Laboratory data

compound & method & Néel temperature [K] \\
\hline
Tb0.8Sc0.2 & experiment & 174 \\
NaFeAs (spin-density-wave type magnetic transition) & experiment & 41 \\
Cr0.934Ru0.066 & experiment & 522 \\
Nd0.5Sr0.5MnO3 (approximate; transition from ferromagnetic metal to charge-ordered state) & experiment & 150 \\
MgCr2O4 (spinel) & experiment & 13 \\
Ho (antiferromagnetic to paramagnetic transition) & experiment & 130 \\
Cs2MnCl4 (alpha, orthorhombic) & experiment & 0.93 \\
FeGe (cubic) & experiment & 276 \\
CePd2Si2 (approximate) & experiment & 10 \\
Mn3Zn0.8Co0.2N (Pm-3m, polycrystal, antiperovskite, canted antiferromagnet) & experiment & 175 \\
Fe0.61Mg0.39Cl2 & experiment & 10 \\
Mn3AgN (antiperovskite, upper limit of triangular antiferromagnetic phase) & experiment & 290 \\
NdPd3S4 (NaPt3O4 type) & experiment & 1.8 \\
UN1.80 & experiment & 8 \\
FeTiO3 (ilmenite) & experiment & 57 \\
Ce4Pt12Sn25 & experiment & 0.18 \\
DyBa2Cu3O6.9 (Dy moment ordering, superconducting sample, oxygen content approximate) & experiment & 0.9 \\
Tb (onset of screw structure) & experiment & 230 \\
HoFeO3 (Pnma, ordering of Ho sublattice; Fe orders far higher) & experiment & 6.5 \\
FeWO4 (wolframite) & experiment & 76 \\
PuPd2Sn & experiment & 11 \\
UO2 & experiment & 31 \\
Ho2O2SO4 (powder) & experiment & 3.4 \\
Fe1.78Rh0.22O3 & experiment & 823 \\